Experiment gives Ag (polycrystal, for Al, 873 to 1223 K) an activation energy of diffusion of 159.5 kJ/mol.
Experiments find that Zn (P63/mmc, hcp, for Zn, along c) has an activation energy of diffusion of 91.6 kJ/mol.
Experiment gives Cu (for Cu, 923 to 1333 K) an activation energy of diffusion of 197.5 kJ/mol.
Experiment gives CdS (for Ag, 573 to 973 K) an activation energy of diffusion of 142.8 kJ/mol.
Experiment gives Ni50.6Al49.4 (Pm-3m, B2, for In) an activation energy of diffusion of 336 kJ/mol.
Experiment gives Fe (γ, for C) an activation energy of diffusion of 133.76 kJ/mol.
Experiment gives Fe0.94O (wüstite, from cation jump frequency, for Fe) an activation energy of diffusion of 140 kJ/mol.
Experiment gives ZrSiO4 (I41/amd, zircon, natural zircon, intermediate radiation damage, mean of 11 specimens, for He) an activation energy of diffusion of 168 kJ/mol.
Experiments find that Au0.2Ni0.8 (polycrystal, for Ni) has an activation energy of diffusion of 206 kJ/mol.
Experiment gives Pb0.129Tl0.871 (polycrystal, for Pb, 479 to 596 K) an activation energy of diffusion of 124.4 kJ/mol.
Experiment gives Pu (Fm-3m, δ, for Pu, 594 to 715 K) an activation energy of diffusion of 126.4 kJ/mol.
Experiment gives Ag (for Ag, 700 to 1200 K) an activation energy of diffusion of 191 kJ/mol.